Reported measurements

[experimental] Hf (Im-3m, β, for Hf, 2058 to 2431 K): activation energy of diffusion = 1.8994 eV
[experimental] NaCl (from mobility, for Ni): activation energy of diffusion = 1.0944 eV
[experimental] Si (for P, 1173 to 1573 K): activation energy of diffusion = 3.69 eV
[experimental] Au (dilute, for Ni, 975 to 1261 K): activation energy of diffusion = 1.83 eV
[experimental] CdTe (effective diffusion coefficient, for In): activation energy of diffusion = 1.1 eV
[experimental] GaAs (for Cr, 973 to 1173 K): activation energy of diffusion = 1.7 eV
[experimental] Ge (for Ni, 973 to 1123 K): activation energy of diffusion = 0.896 eV
[experimental] Be (for Cu, along a, 973 to 1273 K): activation energy of diffusion = 2 eV
[experimental] Ta (bcc, dilute limit, for T): activation energy of diffusion = 0.165 eV
[experimental] LiGa (β, Li+ hopping, from 7Li relaxation, non-BPP model, for Li): activation energy of diffusion = 0.11 eV
[experimental] Fe0.504Co0.496 (bcc, for Co, 1023 to 1123 K): activation energy of diffusion = 2.56 eV
[experimental] Si (neutral-vacancy component, for B): activation energy of diffusion = 3.46 eV
[experimental] Si (singly positive defect component, equilibrium, for Al): activation energy of diffusion = 4.2 eV
[experimental] Au (for Au, 1073 to 1273 K): activation energy of diffusion = 1.9514 eV
[experimental] AgCl (for Cs): activation energy of diffusion = 0.83 eV
[experimental] GaAs (apparent activation energy, for Cu): activation energy of diffusion = 0.53 eV
[experimental] InP (intrinsic, for P, 1123 to 1273 K): activation energy of diffusion = 5.65 eV
[experimental] Ni (for Ni): activation energy of diffusion = 2.9488 eV
[experimental] Al (chemical diffusion from 0.5 at.% Si alloy, for Si, 738 to 810 K): activation energy of diffusion = 1.3248 eV
[experimental] GaSb (F-43m, zincblende, for Te): activation energy of diffusion = 1.2 eV
[experimental] Pd (fcc, for D, 218 to 333 K): activation energy of diffusion = 0.21 eV
[experimental] SiC (P63mc, 6H, for Al, 2073 to 2523 K): activation energy of diffusion = 4.9 eV
[experimental] Si (for O, 973 to 1523 K): activation energy of diffusion = 2.44 eV
[experimental] Li2SO4 (α, for Li): activation energy of diffusion = 0.34 eV
[experimental] Fe (Fm-3m, γ, for Fe): activation energy of diffusion = 2.9054 eV
[experimental] Nb (dilute limit, above 250 K, for H): activation energy of diffusion = 0.106 eV
[experimental] GaAs (Ga2Se3 layer formed, for Se): activation energy of diffusion = 4.16 eV
[experimental] CsI (for Xe, 423 to 773 K): activation energy of diffusion = 1.01 eV
[experimental] Au (Fm-3m, fcc, self-diffusion, for Au): activation energy of diffusion = 1.8 eV
[experimental] NaBr (Fm-3m, NaCl type, for Na, 773 to 953 K): activation energy of diffusion = 1.53 eV
[experimental] Si (neutral defect component, equilibrium, for In): activation energy of diffusion = 3.63 eV
[experimental] NaCl (anion diffusion via vacancy pairs only, from fit to tracer diffusion in divalent-doped crystals, for Cl): activation energy of diffusion = 2.37 eV